Experimental results

Researchers measured Fe (along [100], 293 K) and found that its saturation magnetostriction is 20 10⁻⁶.
Researchers measured Fe (polycrystal) and found that its saturation magnetostriction is -4.5 10⁻⁶.
When Fe2.44Ti0.56O4 (along [100], 80 K) is measured, the saturation magnetostriction is 990 10⁻⁶.
When Fe0.938Si0.062 (3.2 wt% Si, along [100], 298 K) is measured, the saturation magnetostriction is 23 10⁻⁶.
When Fe3O4 (along [100], 293 K) is measured, the saturation magnetostriction is -20 10⁻⁶.
When Ni (polycrystal, cubic) is measured, the saturation magnetostriction is -34 10⁻⁶.
Researchers measured Co96B4 (P63/mmc, film, hcp, electroless film) and found that its saturation magnetostriction is -1 10⁻⁶.
Researchers measured Fe0.711Co0.289 (polycrystal, at 900 Oe) and found that its saturation magnetostriction is 35 10⁻⁶.